Reported measurements

CdSe (wavelength above 8 um) | experimental | refractive index 2.42
SiC (P63mc, at 336 nm, 6H) | experimental | refractive index 2.868
BeO (at 680 nm, along c, 295.55 K) | experimental | refractive index 1.7304
GaAs (at 3390 nm, cubic (-43m)) | experimental | refractive index 3.3
LiNbO3 (film, at 800 nm, epitaxial, along c) | experimental | refractive index 2.19
BeAl2O4 (Pnma, at 700 nm, chrysoberyl, Cr-doped (alexandrite), least principal value) | experimental | refractive index 1.7361
NaAlSi2O6 (polycrystal, at 589 nm, jadeite, mean index, approximate refractometer reading) | experimental | refractive index 1.66
As2O3 (cubic) | experimental | refractive index 1.755
CdS (at 670 nm) | experimental | refractive index 2.43
Au (at 633 nm) | experimental | refractive index 0.16
HCaPO4(H2O)2 (at 589 nm, greatest principal value) | experimental | refractive index 1.551
NH4ClO4 (at 589 nm, solid) | experimental | refractive index 1.482